Measured properties

Al23O27N5 (ceramic, cubic ALON, 293 K) by measurement -> Poisson's ratio 0.24
AlN (reinforcement particles) by measurement -> Poisson's ratio 0.25
SiC (ceramic, hot-pressed with AlN sintering aid) by measurement -> Poisson's ratio 0.182
Co2SiO4 (isotropic aggregate average, 700 K) by measurement -> Poisson's ratio 0.316
Al6Si2O13 (ceramic, mullite, density 2.779 g/cm3, not fully dense) by measurement -> Poisson's ratio 0.238
C (diamond, indenter material) by measurement -> Poisson's ratio 0.07
SiC (ceramic, hot pressed, 298 K) by measurement -> Poisson's ratio 0.193
Th by measurement -> Poisson's ratio 0.258
Co (P63/mmc, α (hcp), 298 K) by measurement -> Poisson's ratio 0.307
In (I4/mmm, A6 (tetragonal)) by measurement -> Poisson's ratio 0.455
K (Im-3m, bcc, annealed, 298 K) by measurement -> Poisson's ratio 0.35
Cu0.706Zn0.294 (rolled brass, 70% Cu 30% Zn) by measurement -> Poisson's ratio 0.35